By experiment, one obtains for Ca2Ru0.933Cr0.067O4 (onset of weak ferromagnetic order) a Curie temperature of 130 K.
Measurements on EuPd2 (Fd-3m, C15) yield a Curie temperature of 80 K.
Measurements on Sn0.98Mn0.02Te (1e+20 carriers per cm³) yield a Curie temperature of 4 K.
By experiment, one obtains for NiCr2O4 (tetragonal spinel) a Curie temperature of 70 K.
By experiment, one obtains for Fe2.48N (ε) a Curie temperature of 367 K.
By experiment, one obtains for Ni0.525Cu0.475 a Curie temperature of 72 K.
By experiment, one obtains for Fe2P a Curie temperature of 210 K.
By experiment, one obtains for Ni (polycrystal, electroformed, 99.8% pure) a Curie temperature of 625 K.
By experiment, one obtains for La0.83Sr0.17MnO3 (film, approximate, from resistive transition, 400 nm epitaxial film on LaAlO3) a Curie temperature of 320 K.
Measurements on Sr2CrWO6 (double perovskite) yield a Curie temperature of 460 K.
By experiment, one obtains for Er (ferromagnetic to antiferromagnetic) a Curie temperature of 20 K.
By experiment, one obtains for MnAs (P63/mmc, NiAs type, on heating, first-order transition to MnP-type structure) a Curie temperature of 318 K.
Measurements on Mg1.2Fe1.7Sb0.1O4 (Fd-3m, polycrystal, spinel) yield a Curie temperature of 620 K.
Measurements on NpC yield a Curie temperature of 220 K.
Measurements on Rb2CuBr4(H2O)2 (tetragonal) yield a Curie temperature of 1.87 K.
Measurements on HoAl2 yield a Curie temperature of 32 K.